Reported measurements

Ba4Zn2Fe36O60 (U-type hexaferrite, 0 K) | measured | saturation moment per atom 0.593 μB
NdGdFe16Co (R-3m, powder, Th2Zn17 type, 300 K) | measured | saturation moment per atom 1.555 μB
NiFe2O4 (Fd-3m, spinel, from saturation magnetisation) | measured | saturation moment per atom 0.329 μB
Dy (0 K) | measured | saturation moment per atom 10.4 μB
Gd3Fe5O12 | measured | saturation moment per atom 0.76 μB
MnCo2O4 (spinel) | measured | saturation moment per atom 0.014 μB
LiMnCrF6 (4.2 K) | measured | saturation moment per atom 0.456 μB
PrNi | measured | saturation moment per atom 1.13 μB
GdFe1.6Mn0.4 (Fd-3m, powder, C15 (MgCu2 type), 4.2 K) | measured | saturation moment per atom 1.29 μB
Ni (saturation value at 0 K, 0 K) | measured | saturation moment per atom 0.606 μB
MnAs (NiAs type) | measured | saturation moment per atom 1.7 μB
Fe2N (ζ, 0 K) | measured | saturation moment per atom 0.033 μB
GdCo5 (P6/mmm, CaCu5 type, 1.4 K) | measured | saturation moment per atom 0.217 μB
Y2Co17 | measured | saturation moment per atom 1.46 μB
USb0.9Te0.1 (Fm-3m, NaCl type, applied field above 40 kOe, along [111], 1.5 K) | measured | saturation moment per atom 0.46 μB
TbCo4B | measured | saturation moment per atom 0.862 μB
Mn0.01Cr0.99O2 (P42/mnm, rutile) | measured | saturation moment per atom 0.64 μB
Mn4N (ε, 298 K) | measured | saturation moment per atom 0.17 μB
Fe3Ge (P63/mmc, Ni3Sn type (D019), extrapolated to 0 K) | measured | saturation moment per atom 1.65 μB
La0.80Ca0.20MnO3 (orthorhombic) | measured | saturation moment per atom 0.752 μB
Y0.45Co0.55 (amorphous, average Co moment) | measured | saturation moment per atom 0.302 μB
Co2MnSn (Heusler) | measured | saturation moment per atom 1.27 μB
NiFeAlO4 (Fd-3m, spinel, quenched from 1350 C, fields to 9 kOe, down to 77 K) | measured | saturation moment per atom 0.06 μB
Sr2FeMoO6 (double perovskite, highly B-site ordered sample, highest value obtained) | measured | saturation moment per atom 0.39 μB